Measured properties

- NaCl (desorption energy of adatom, for Al): heat of adsorption (measured) 0.6 eV
- W (low coverage, for Cs): heat of adsorption (measured) 2.5 eV
- W ((110) face, low coverage, for Na): heat of adsorption (measured) 2.5 eV
- Co ((0001) face, binding energy relative to free H atom, for H): heat of adsorption (measured) 2.6 eV
- Ni ((100) face, binding energy relative to free O atom, for O): heat of adsorption (measured) 5.4 eV
- W (desorption as neutral atom, for Th): heat of adsorption (measured) 7.7 eV
- W (adsorbed and desorbed as positive ion, for K+): heat of adsorption (measured) 2.9 eV
- Mo (polycrystal, mean desorption energy from Arrhenius fit of surface lifetime, per adatom, for Br, 1350 to 1830 K): heat of adsorption (measured) 3.7 eV